Reported measurements

| formula | unit cell, measured |
|---|---|
| W3O (cubic) | a = 5.036 Å |
| Tm2Fe17C2.5 (P63/mmc, Th2Ni17 type, C content approximate, 298 K) | a = 8.6 Å, c = 8.43 Å |
| PuAl3 (Pm-3m, Cu3Au type) | a = 4.262 Å |
| (NH4)2VOF5 (powder, tetragonal) | a = 9.17 Å, c = 17.64 Å |